Measured properties

Q: What magnetic order has been measured for CoO (rock salt, 110 K)?
A: antiferromagnetic.

Task: give the experimental result for Sc3In (weak itinerant).
Answer: magnetic order ferromagnetic

Q: What magnetic order has been measured for Cr68Al32 (film)?
A: antiferromagnetic.

Q: What magnetic order has been measured for Y3Fe5O12 (Ia-3d, garnet, two-sublattice collinear)?
A: ferrimagnetic.

Q: What magnetic order has been measured for MnS (F-43m, ZnS type (zincblende), fcc type 3)?
A: antiferromagnetic.

Task: give the experimental result for FeF3 (R-3c, rhombohedral, canted, weak ferromagnet).
Answer: magnetic order antiferromagnetic

Q: What magnetic order has been measured for CeAu2Si2?
A: antiferromagnetic.

Task: give the experimental result for Fe (Fm-3m, film, fcc, epitaxial on Cu(100)).
Answer: magnetic order antiferromagnetic

Q: What magnetic order has been measured for LaFeO3 (Pnma, orthorhombic, G-type)?
A: antiferromagnetic.

Task: give the experimental result for ErRh4B4 (tetragonal, below re-entrant transition near 0.93 K).
Answer: magnetic order ferromagnetic

Q: What magnetic order has been measured for YbMn2Ge2?
A: antiferromagnetic.

Task: give the experimental result for Fe2O3 (hematite, canted, weak net ferromagnetism).
Answer: magnetic order antiferromagnetic